By experiment, one obtains for NaF (polycrystal, cubic, isotropic average from single-crystal data, 293 K) a Young's modulus of 77 GPa. By experiment, one obtains for Al2O3 (amorphous, film, 500 nm thick deposited film) a Young's modulus of 122 GPa. By experiment, one obtains for Cu (polycrystal, cast block, average over directions) a Young's modulus of 106.4 GPa. By experiment, one obtains for LiF a Young's modulus of 112 GPa. By experiment, one obtains for Al2O3 (ceramic, grain size 10-12 microns) a Young's modulus of 352 GPa. By experiment, one obtains for Mo a Young's modulus of 336 GPa. By experiment, one obtains for BaFe12O19 (isotropic material, 298 K) a Young's modulus of 152 GPa. Measurements on Mg (hcp, minimum over crystal directions) yield a Young's modulus of 42.9 GPa. Measurements on Fe (polycrystal, cold-rolled, textured, along 45 deg to rolling direction) yield a Young's modulus of 205 GPa. By experiment, one obtains for Si5.3Al0.7O0.7N7.3 (ceramic, β-sialon, hot-pressed) a Young's modulus of 310 GPa. By experiment, one obtains for Ag (polycrystal, 293 K) a Young's modulus of 82 GPa. Measurements on GaAs (F-43m, zincblende, isotropic polycrystal average) yield a Young's modulus of 120.4 GPa.